GaP (cubic, 298 K) | measured | elastic constant C12 63 GPa